Measured properties

- ZnO (P63mc, wurtzite, bulk, in the basal plane): electronic permittivity (experimental) 3.6
- Bi2S3 (Sb2S3 type, in the basal plane, 300 K): electronic permittivity (experimental) 9
- Si (300 K): electronic permittivity (experimental) 11.94
- PbTe (8.2e+16 carriers per cm³, n-type, 80 K): electronic permittivity (experimental) 37
- LiF (cubic): electronic permittivity (experimental) 1.9
- Pb0.7Sn0.3Te (4.2 K): electronic permittivity (experimental) 39
- Na0.02Ca0.98Al1.98Si2.02O8 (plagioclase, at optical frequencies, natural sample): electronic permittivity (experimental) 2.51
- AgInTe2 (along c): electronic permittivity (experimental) 6.38
- CuGaTe2 (from refractive index squared, 298 K): electronic permittivity (experimental) 8
- KI: electronic permittivity (experimental) 2.7
- Fe2O3 (α, in the basal plane, 298 K): electronic permittivity (experimental) 7
- ZnS (cubic, 298 K): electronic permittivity (experimental) 5.1
- GaAs (zincblende, high-resistivity, oscillator fit to infrared data, 300 K): electronic permittivity (experimental) 10.9
- AgInTe2 (I-42d, chalcopyrite, in the basal plane): electronic permittivity (experimental) 6.48
- BaSe (Fm-3m, rock-salt): electronic permittivity (experimental) 4.9
- Pb0.63Sn0.37Te (Fm-3m, 2.3e+20 carriers per cm³, NaCl type, p-type, Drude fit, 77 K): electronic permittivity (experimental) 34.7
- RbBr (Fm-3m, NaCl structure, square of refractive index): electronic permittivity (experimental) 2.33
- NaI (4 K): electronic permittivity (experimental) 2.93
- ZnS: electronic permittivity (experimental) 5
- GaAs: electronic permittivity (experimental) 11.3
- RbF (square of refractive index): electronic permittivity (experimental) 1.93
- TlCl (from squared refractive index): electronic permittivity (experimental) 5.05
- SiC (hexagonal, 300 K): electronic permittivity (experimental) 6.7
- FeSi2 (Cmce, β): electronic permittivity (experimental) 23